Laboratory data

[measured] CaTe3O8 (C2/c, carlfriesite, calculated from cell): density = 5.699 g/cm³
[measured] Fe(NH3)6Cl2 (powder): density = 1.428 g/cm³
[measured] Yb (Fm-3m, fcc, 298 K): density = 6.977 g/cm³
[measured] Co3(AsO4)2(H2O)8 (erythrite, from specific gravity): density = 3.06 g/cm³
[measured] AlH3: density = 1.48 g/cm³
[measured] PSBr3: density = 2.8 g/cm³
[measured] Tl2O3 (brown form, 288 to 298 K): density = 9.65 g/cm³
[measured] Al2(AsO4)(OH)3(H2O)3 (bulachite, calculated from X-ray cell): density = 2.55 g/cm³
[measured] B2O3 (P31, trigonal B2O3 I): density = 2.56 g/cm³
[measured] Fe2O3 (γ (maghemite)): density = 5 g/cm³
[measured] Al2Si4O10(OH)2 (pyrophyllite, specific gravity of mineral): density = 2.84 g/cm³
[measured] TiN (fcc, from lattice parameter): density = 5.42 g/cm³